Reported measurements

[experimental] KCN (mean over 25-72 C, 298 to 345 K): heat capacity = 65.7 J/(mol K)